Laboratory data

composition	magnetic order (measured)
TaFe2 (P63/mmc, MgZn2 type)	antiferromagnetic
UNiGa (zero field, below metamagnetic transition, 4.2 K)	antiferromagnetic
Yb0.88Fe4Sb12 (filled skutterudite, weak ferromagnet)	ferromagnetic
Dy0.15Ca0.85MnO3	antiferromagnetic
Mn1.90Cu0.10Sb (P4/nmm, Cu2Sb type, below exchange inversion, ferrimagnetic above)	antiferromagnetic
HoN	ferromagnetic
Nd0.333Sr0.667FeO3 (perovskite)	antiferromagnetic
Cu50Mn25Al17Ga8 (Fm-3m, polycrystal, Cu2MnAl type Heusler, ribbon)	ferromagnetic
Fe11S12 (hexagonal pyrrhotite, stable state below gamma-transition)	antiferromagnetic
SrCaFe1.5Mn0.5O5 (brownmillerite, Gy-type at low temperature)	antiferromagnetic
Nd3S4	ferromagnetic
FePt3 (cubic)	antiferromagnetic
Sr0.9Ce0.1MnO3 (I4/mcm, tetragonal perovskite, C-type, spins along c)	antiferromagnetic
EuFe2P2 (I4/mmm, ThCr2Si2 type)	ferromagnetic
Cr3Te4 (C2/m, Cr3S4 type)	ferromagnetic
Ni (Im-3m, film, bcc, grown on GaAs(100), thickness up to 3.5 nm)	ferromagnetic